Al2Cu has a band gap of 0 eV. It is a metal. Eg(Al2S3) = 4.1 eV.